{"formula": "GeAs (GaTe type, monoclinic)", "source": "experimental", "unit cell": "a = 15.59 Å, b = 3.792 Å, c = 9.49 Å"}
{"formula": "Pb2P2S6 (monoclinic)", "source": "experimental", "unit cell": "a = 6.606 Å"}
{"formula": "YBa4Cu3O9 (Pm-3)", "source": "experimental", "unit cell": "a = 8.117 Å"}
{"formula": "Bi3.25Sm0.75Ti3O12 (powder, orthorhombic)", "source": "experimental", "unit cell": "a = 5.395 Å, b = 5.406 Å, c = 32.8 Å"}
{"formula": "Mn(NH3)6(ClO4)2 (Fm-3m, K2PtCl6 type (J1_1))", "source": "experimental", "unit cell": "a = 11.6 Å"}
{"formula": "Pb3Te0.5Ga3Ge2.5O14 (trigonal)", "source": "experimental", "unit cell": "a = 8.493 Å, c = 5.066 Å"}
{"formula": "Y3Ni2 (P41212)", "source": "experimental", "unit cell": "a = 7.104 Å, c = 36.597 Å"}
{"formula": "Co2Al9 (D8d)", "source": "experimental", "unit cell": "a = 8.56 Å, b = 6.29 Å, c = 6.21 Å"}
{"formula": "PbBi4Te7 (trigonal)", "source": "experimental", "unit cell": "c = 23.892 Å"}
{"formula": "Tl2SrFe(NO2)6 (J2_1 or related structure)", "source": "experimental", "unit cell": "a = 10.4 Å"}
{"formula": "Yb (Fm-3m, fcc)", "source": "experimental", "unit cell": "a = 5.47 Å"}
{"formula": "BaTi6V2O16(H2O) (mannardite, natural sample, supercell with quintuple c)", "source": "experimental", "unit cell": "a = 10.071 Å, c = 14.81 Å"}
{"formula": "BeTe (F-43m, sphalerite, 298 K)", "source": "experimental", "unit cell": "a = 5.626 Å"}
{"formula": "InN (hexagonal)", "source": "experimental", "unit cell": "a = 3.544 Å"}
{"formula": "Ca3Zr2Ge2CoO12 (garnet)", "source": "experimental", "unit cell": "a = 12.62 Å"}
{"formula": "LiZn0.5Mn1.5O4 (spinel)", "source": "experimental", "unit cell": "a = 8.19 Å"}
{"formula": "Al3Pd2 (P-3m1, δ)", "source": "experimental", "unit cell": "a = 4.227 Å, c = 5.167 Å"}
{"formula": "Mg3.5Al9Si1.5O20 (sapphirine 2M, synthetic, P21/a setting)", "source": "experimental", "unit cell": "a = 11.26 Å, b = 14.42 Å, c = 9.93 Å"}
{"formula": "CaSO4(H2O)2 (gypsum)", "source": "experimental", "unit cell": "b = 15.15 Å, c = 6.28 Å"}
{"formula": "H2O (P42/nmc, ice VI, metastable at atmospheric pressure, 110 K)", "source": "experimental", "unit cell": "a = 6.27 Å, c = 5.79 Å"}
{"formula": "LiV2O5 (powder, δ)", "source": "experimental", "unit cell": "a = 11.242 Å, b = 9.905 Å, c = 3.602 Å"}
{"formula": "Mg0.32Ho0.68 (Im-3m, β, W type (bcc))", "source": "experimental", "unit cell": "a = 3.82 Å"}
{"formula": "Cr6Fe18Mo5 (I-43m, chi, α-Mn type (A12))", "source": "experimental", "unit cell": "a = 8.92 Å"}
{"formula": "GaRu (Pm-3m, CsCl type)", "source": "experimental", "unit cell": "a = 3.01 Å"}
{"formula": "Dy2Co2Ga (Mo2NiB2 type)", "source": "experimental", "unit cell": "a = 5.363 Å, b = 8.389 Å, c = 4.069 Å"}
{"formula": "SiO2 (tridymite (orthorhombic C2221), high-temperature form, near 300 C)", "source": "experimental", "unit cell": "a = 8.74 Å, b = 5.04 Å, c = 8.28 Å"}
{"formula": "CdSeO3(H2O) (orthorhombic)", "source": "experimental", "unit cell": "a = 13.18 Å, b = 5.89 Å, c = 5.056 Å"}
{"formula": "Pb0.7La0.3Ti0.925O3 (ceramic, cubic perovskite)", "source": "experimental", "unit cell": "a = 3.944 Å"}
{"formula": "MgF2 (P42/mnm, rutile)", "source": "experimental", "unit cell": "a = 4.62 Å, c = 3.05 Å"}
{"formula": "CuDy3GeS7 (hexagonal)", "source": "experimental", "unit cell": "a = 9.837 Å"}
{"formula": "TeCl4 (monoclinic)", "source": "experimental", "unit cell": "a = 17.05 Å, b = 10.41 Å, c = 15.26 Å"}
{"formula": "KAg(CN)2 (P-31c, trigonal (F5_10))", "source": "experimental", "unit cell": "a = 7.38 Å, c = 17.55 Å"}